Experimental results

Si (B-doped, for Fe, 1073 K) | lab-measured | solid solubility 4.58e+12 per cm³
SiC (growth on (000-1) face, for B, 2073 K) | lab-measured | solid solubility 4e+19 per cm³
Si (read from best-fit curve to data, for Al, 1473 K) | lab-measured | solid solubility 2e+19 per cm³
Si (maximum, for Sn, 1473 K) | lab-measured | solid solubility 5.5e+19 per cm³
CdTe (total Au, melt doped, Cd pressure 9e-3 atm, for Au, 1173 K) | lab-measured | solid solubility 9.2e+19 per cm³
GaAs (for C, 1373 K) | lab-measured | solid solubility 1.9e+19 per cm³
Si (heavily P-doped, 1e20 cm-3, for Co, 1073 K) | lab-measured | solid solubility 4.5e+14 per cm³
Ge (equilibrium, approximate, for B, 1123 K) | lab-measured | solid solubility 5e+18 per cm³
Si (maximum, for Ga, 1373 to 1573 K) | lab-measured | solid solubility 4e+19 per cm³
Ge (maximum, for B) | lab-measured | solid solubility 5.5e+18 per cm³
SiC (maximum, for Sc) | lab-measured | solid solubility 3e+17 per cm³
Ge (for Ni, 1073 K) | lab-measured | solid solubility 1.5e+15 per cm³
Si (maximum, equilibrium solubility limit, for Bi) | lab-measured | solid solubility 8e+17 per cm³
Ge (maximum, for P) | lab-measured | solid solubility 1e+20 per cm³
GaAs (for Zn, 1173 K) | lab-measured | solid solubility 3.5e+20 per cm³
Ge (maximum, for P) | lab-measured | solid solubility 1.8e+20 per cm³
Ge (maximum, for Cu) | lab-measured | solid solubility 3.3e+16 per cm³
Si (maximum, for O, 1683 K) | lab-measured | solid solubility 2e+18 per cm³
GaSb (at the melting point, for Se) | lab-measured | solid solubility 1.5e+18 per cm³
SiC (for B, 1973 K) | lab-measured | solid solubility 3e+19 per cm³
SiC (4H, maximum, for P) | lab-measured | solid solubility 1e+21 per cm³
Ge (for Cu, 873 K) | lab-measured | solid solubility 5e+14 per cm³
InP (maximum, plated Cu source, for Cu, 1073 K) | lab-measured | solid solubility 6e+16 per cm³
CdTe (maximum, at maximum Cd vapour pressure, temperature approximate, for Ge, 1173 K) | lab-measured | solid solubility 4e+18 per cm³